{"formula": "Sb2O3 (at 589 nm)", "source": "measured", "refractive index": 2.19}
{"formula": "CoGaF5(H2O)7 (at 589 nm)", "source": "measured", "refractive index": 1.45}
{"formula": "Al2O3 (corundum, 298 K)", "source": "measured", "refractive index": 1.77}
{"formula": "KGd(SO4)2(H2O) (P21/c, at 488 nm, middle principal value, 298 K)", "source": "measured", "refractive index": 1.58}
{"formula": "Gd3Sc2Ga3O12 (at 1060 nm, cubic garnet)", "source": "measured", "refractive index": 1.925}
{"formula": "Fe3(PO4)2(H2O)8 (at 589 nm, middle principal value)", "source": "measured", "refractive index": 1.6024}
{"formula": "NiSO4(H2O)7 (at 589 nm, orthorhombic, middle principal value)", "source": "measured", "refractive index": 1.4893}
{"formula": "CaF2 (film, representative value for 1-8 um)", "source": "measured", "refractive index": 1.42}
{"formula": "CaZrAl9O15(BO3) (at 589 nm, painite, greatest principal value)", "source": "measured", "refractive index": 1.816}
{"formula": "Zn3(PO4)2(H2O)4 (Pnma, at 589 nm, hopeite, Rhodesia, small 2V, least principal value)", "source": "measured", "refractive index": 1.574}
{"formula": "SiO2 (α-quartz, electronic long-wavelength limit, extrapolated from dispersion, along c)", "source": "measured", "refractive index": 1.544}
{"formula": "ZnGeP2 (I-42d, at 10000 nm, in the basal plane)", "source": "measured", "refractive index": 3.0788}
{"formula": "TlAl(SO4)2(H2O)12 (at 486.1 nm, alum)", "source": "measured", "refractive index": 1.5046}
{"formula": "Cu(UO2)2(PO4)2(H2O)12 (I4/mmm, at 589 nm, torbernite, water content not fixed, 8-12 H2O per formula, in the basal plane)", "source": "measured", "refractive index": 1.592}
{"formula": "Rb2Mg(SO4)2(H2O)6 (monoclinic, middle principal value)", "source": "measured", "refractive index": 1.469}
{"formula": "Al2O3 (R-3c, at 694 nm, ruby, doped with 1.6e19 cm-3 Cr3+, 300 K)", "source": "measured", "refractive index": 1.76}